Values from experiment

formula & method & static permittivity \\
\hline
TiO2 (P42/mnm, rutile, 1 kHz to 100 MHz, 293 K) & experiment & 96 \\
Se (crystalline, at 300 MHz, 298 K) & experiment & 11 \\
PbZr0.384Ti0.416Zn0.02613Ni0.00653Li0.0105Mn0.02Nb0.12315Sb0.01368O3 (ceramic, poled, along poling axis, constant stress) & experiment & 1650 \\
BaTiO3 (along a) & experiment & 4100 \\
(Bi0.5Na0.5TiO3)0.94(BaTiO3)0.06 (at 1 kHz, 0.4 wt% CeO2 added) & experiment & 652 \\
K2CO3 (at 0.2 MHz, 291 K) & experiment & 5 \\
PbTiO3 (tetragonal perovskite, 298 K) & experiment & 200 \\
Ba3(Zr0.1275Zn0.885Ni0.0725Ta1.915)O9 (ceramic, microwave frequency, sintered 1510 C 24 h) & experiment & 30 \\
Zn1.8SiO3.8 (ceramic, at microwave frequency, nonstoichiometric zinc silicate, sintered at 1300 C) & experiment & 6.6 \\
ZrTiO4 (microwave range) & experiment & 42 \\
ZrO2 (film, reactively sputtered oxide) & experiment & 25 \\
CaLi0.2833Nb0.5667Ti0.15O3 (ceramic, microwave frequency, oxygen-deficient (O3-delta)) & experiment & 39 \\
I2 (at 50 kHz to 10 MHz, along c, 298 K) & experiment & 40 \\
Ba2NaNb5O15 (clamped, eps33, along c) & experiment & 20 \\
RbBr (Fm-3m, NaCl structure, at 1.6 kHz, 298 K) & experiment & 4.6 \\
Cu2O & experiment & 7.5 \\